Reported measurements

## Na2In2SiS6 (monoclinic)
Experimental results
monoclinic angle β: 108.15 °

## K2.38Sb3.62Ti0.38O11
Experimental results
monoclinic angle β: 110.48 °

## PbSiO3 (alamosite)
Experimental results
monoclinic angle β: 113.25 °

## Ga(H2O)6(NO3)3(H2O)3 (monoclinic)
Experimental results
monoclinic angle β: 95.448 °